[measured] HoN (Fm-3m, NaCl type, 0 K): saturation moment per atom = 4.6 μB
[measured] CoFe2O4 (spinel): saturation moment per atom = 0.563 μB
[measured] MnFe0.6Ga1.4O4 (spinel, slowly cooled): saturation moment per atom = 0.143 μB
[measured] Co0.5Ni0.5: saturation moment per atom = 1.14 μB
[measured] NiMnSb (F-43m, C1b): saturation moment per atom = 1.34 μB
[measured] Mg0.9Zn0.1Fe2O4 (spinel): saturation moment per atom = 0.286 μB
[measured] Mn3Ga (P63/mmc, Ni3Sn type (D0_19), from saturation magnetization, 0 K): saturation moment per atom = 0.015 μB
[measured] Fe3O4 (magnetite, saturation moment per formula unit, 0 K): saturation moment per atom = 0.586 μB
[measured] NiCr2O4 (spinel): saturation moment per atom = 0.0471 μB
[measured] Au2MnAl (Fm-3m, L2_1): saturation moment per atom = 1.05 μB
[measured] Sm3Ni7B2 (P6/mmm, at 1.8 T, 4.2 K): saturation moment per atom = 0.045 μB
[measured] CoFeMnNiAl (bcc, as-cast, not at 0 K): saturation moment per atom = 1.35 μB
[measured] Co (total moment, spin plus orbital): saturation moment per atom = 1.66 μB
[measured] Pr2Fe4Co10B (magnetization at 20 kOe, 298 K): saturation moment per atom = 1.44 μB
[measured] NdFe12B6 (R-3m, SrNi12B6 type, 4.2 K): saturation moment per atom = 1.03 μB
[measured] NdFe8.57Co1.43SiC0.5 (I41/amd, powder, BaCd11 type, 4.2 K): saturation moment per atom = 1.402 μB
[measured] TbAl1.92Ni0.08 (4.2 K): saturation moment per atom = 2.73 μB
[measured] Dy0.33Ho0.33Er0.33Ni (Pnma, polycrystal, FeB type, approximate; sample has minor impurity phases, 5 K): saturation moment per atom = 4.32 μB
[measured] Y3Fe4.7Mn0.3O11.7F0.3 (Ia-3d, garnet, 0 K): saturation moment per atom = 0.25 μB
[measured] BaFe18O27 (W-type hexagonal ferrite, 0 K): saturation moment per atom = 0.596 μB
[measured] YFe1.6Mn0.4 (extrapolated to 0 K from 80 K): saturation moment per atom = 0.667 μB
[measured] Mn0.6Zn0.4Fe2O4: saturation moment per atom = 0.893 μB
[measured] Mn0.9Ni0.9Ge (P63/mmc, Ni2In type, at 21.6 kOe, 4.2 K): saturation moment per atom = 0.157 μB
[measured] Dy0.8Er0.2Al2 (4.2 K): saturation moment per atom = 2.92 μB